formula & method & linear thermal expansion coefficient [10⁻⁶/K] \\
\hline
CeO2 (fcc, mean) & experiment & 10.7 \\
BN (P63mc, wurtzite, along c, 300 K) & experiment & 2.7 \\
InAs (300 K) & experiment & 4 \\
SnTe (200 K) & experiment & 20.4 \\
Cr5Si3 (443 to 993 K) & experiment & 10.6 \\
Al2O3 (ceramic, 99.94% alumina) & experiment & 6.7 \\
MgO (nominal value of certified reference material, 293 K) & experiment & 10 \\
Ta (400 K) & experiment & 6.5 \\